Experimental results

According to lab measurements, CsFePdF6 (cubic) has a density of 4.51 g/cm³. According to lab measurements, TaSi2 (P6222, C40) has a density of 9.1 g/cm³. According to lab measurements, AlF(OH)2 (P21/c, zharchikhite, X-ray density) has a density of 2.82 g/cm³. In the laboratory, Nb2O5 (α) shows a density of 4.55 g/cm³.